Reported measurements

NH3OHCl (solid, for O-H) by measurement -> bond length 0.99 Å
(NbSe4)3I (P4/mnc, shorter of two Nb-Nb distances in chain, for Nb-Nb, along c, 298 K) by measurement -> bond length 3.1 Å
CuS (P63/mmc, covellite, Cu(1)-S(1), in CuS3 triangles, for Cu-S) by measurement -> bond length 2.2 Å
Sr2Bi (I4/mmm, La2Sb type, for Sr-Bi) by measurement -> bond length 3.4 Å
W5Si3 (I4/mcm, W5Si3 type, tI32, for W-Si) by measurement -> bond length 2.5 Å
Rb2Mo6S6 (P63/m, powder, Tl2Mo6Se6 type, shortest of the Mo-chalcogen distances, for Mo-S) by measurement -> bond length 2.5 Å
CaCO3 (R-3c, calcite type, for C-O) by measurement -> bond length 1.3 Å
K2NiF4 (I4/mmm, K2NiF4 type, shortest of three K-F distances, for K-F) by measurement -> bond length 2.6 Å
CsO3 (α, one of two inequivalent O-O bonds, for O-O) by measurement -> bond length 1.3 Å
BiSe (P-3m1, trigonal, within Bi2 double layer, for Bi-Bi) by measurement -> bond length 3 Å
Cu1.8Mo6S8 (R-3, rhombohedral, shortest distance from M atom in site 1, for Cu-S) by measurement -> bond length 2.3 Å
Ca2P2O7 (P41, β, mean over second seven-coordinated metal site, metastable phase, for Ca-O, 298 K) by measurement -> bond length 2.5 Å
Nd0.75Bi0.25MnO3 (Pnma, powder, orthorhombic perovskite, Mn-O2 bond, for Mn-O, 298 K) by measurement -> bond length 2 Å
UO3 (I41/amd, γ, average axial U-O bond, approximate, for U-O) by measurement -> bond length 1.8 Å
PrBa2Cu3O7 (orthorhombic, Ba-O(2) bond, for Ba-O) by measurement -> bond length 3 Å
Ca2MgSi2O7 (P-421m, melilite, tetrahedral 2a site, for Mg-O) by measurement -> bond length 1.9 Å
NaCaAlF6 (β, mean, 6-coordinate Ca, for Ca-F) by measurement -> bond length 2.3 Å
YB4 (P4/mbm, UB4 type, shortest B-B, between octahedra, for B-B) by measurement -> bond length 1.6 Å
K (bcc, for K-K) by measurement -> bond length 4.5 Å
CsNd(PO3)4 (P21, monoclinic, average, 8-coordinate Nd, for Nd-O) by measurement -> bond length 2.5 Å
BaTiO3 (P63/mmc, hexagonal, for Ti-O) by measurement -> bond length 2 Å
YBa2Cu3O6 (for Y-O) by measurement -> bond length 2.4 Å
BaS (for Ba-S) by measurement -> bond length 3.2 Å
TiO2 (Pbca, brookite, Ti-O(IIc) bond, for Ti-O, 553 K) by measurement -> bond length 1.9 Å
Hf (P63/mmc, hcp, for Hf-Hf) by measurement -> bond length 3.1 Å
SrPt4Ge12 (Im-3, filled skutterudite, shorter edge of Ge4 ring, for Ge-Ge) by measurement -> bond length 2.5 Å
Mg2SiO4 (Pnma, olivine type, T-O(1) bond, shortest in tetrahedron, for Si-O) by measurement -> bond length 1.6 Å
VF5 (four shorter of six M-F distances in octahedron, for V-F) by measurement -> bond length 1.7 Å
Ce5S4Cl(AsS3)2 (Cmc21, shorter of two Ce1-Cl distances, for Ce-Cl) by measurement -> bond length 2.8 Å
Pu31Rh20 (I4/mcm, average over sites, for Pu-Pu) by measurement -> bond length 3.5 Å
K2ZrF6 (for Zr-F) by measurement -> bond length 2.1 Å
AlAs (F-43m, zincblende, for Al-As) by measurement -> bond length 2.5 Å